CdFe2O4 (Fd-3m, ceramic, cubic spinel, 298 K) by measurement -> unit cell a = 8.674 Å
Na3SbS4(H2O)9 (P213, cubic) by measurement -> unit cell a = 11.96 Å
LaCo5 by measurement -> unit cell a = 5.105 Å, c = 3.966 Å
NH4NCS (monoclinic, 298 K) by measurement -> unit cell a = 4.3 Å, b = 7.2 Å, c = 13 Å
KInSn2S6 (trigonal, 100 K) by measurement -> unit cell a = 3.68 Å, c = 26.128 Å
UO3 (monoclinic) by measurement -> unit cell a = 6.895 Å, b = 19.94 Å, c = 6.895 Å
KLaP4O12 (α) by measurement -> unit cell a = 7.35 Å, b = 8.53 Å, c = 8.09 Å
Fe3O4 (powder, monoclinic, below Verwey transition, Pmca pseudosymmetry supercell, 90 K) by measurement -> unit cell a = 5.944 Å, b = 5.925 Å, c = 16.775 Å
Mg3(PO4)2(H2O)8 (bobierrite) by measurement -> unit cell a = 10.067 Å, b = 27.926 Å, c = 4.667 Å
Ti3InN (cubic) by measurement -> unit cell a = 4.19 Å
NH4ZnF3 (cubic perovskite, 298 K) by measurement -> unit cell a = 4.118 Å
Ag5Zn8 (γ-brass) by measurement -> unit cell a = 9.341 Å